formula & method & linear thermal expansion coefficient [10⁻⁶/K] \\
\hline
Al0.2Zr0.9Mg0.9W3O12 (powder, orthorhombic, after release of crystal water, along c, 403 to 923 K) & experiment & -1.05 \\
Tl2Ba2CuO6 (tetragonal Tl-2201, along c, 20 to 294 K) & experiment & 8.3 \\
BeO (ceramic, 99.5% BeO, 298 to 573 K) & experiment & 6 \\
SrTiO3 (Pm-3m, cubic perovskite, 293 K) & experiment & 10.3 \\
Al2O3 (ceramic, α, 99.5% pure, bulk density 3.87 g/cm3, 298 to 1073 K) & experiment & 8 \\
W (1573 K) & experiment & 5.19 \\
Pb (200 K) & experiment & 27.5 \\
Sr8Ga16Ge30 (mean over range, 300 to 973 K) & experiment & 14.1 \\
Nb (Im-3m, bcc, 1673 K) & experiment & 9.37 \\
Zr0.7Al0.3V1.7Mo0.3O7 (ceramic, cubic, range spans superstructure transition, 300 to 390 K) & experiment & 5.61 \\
RbPb2Cl5 (monoclinic, along a) & experiment & 26 \\
LiH (100 K) & experiment & 7.6 \\
BaZrO3 (perovskite, reducing conditions, 298 to 1273 K) & experiment & 7.13 \\
Tm (P63/mmc, hcp, in the basal plane) & experiment & 7.5 \\
Si3N4 (ceramic, commercial dense grade N600A) & experiment & 3.3 \\
Nd (10.02 K) & experiment & 3.22 \\
Y3AlFe4O12 (200 K) & experiment & 6.3 \\
La (hexagonal, 293 K) & experiment & 4.99 \\
LiLuF4 (I41/a, in the basal plane) & experiment & 13.6 \\
In3Yb (500 K) & experiment & 31.9 \\
BN (F-43m, cubic (zincblende), approximate, 273 to 673 K) & experiment & 3.5 \\
BN (cubic, below 500 C) & experiment & 4.8 \\
Sn (tetragonal, along a, 293 K) & experiment & 15.5 \\
ZrB2 (hexagonal, in the basal plane, 298 to 1273 K) & experiment & 6.8 \\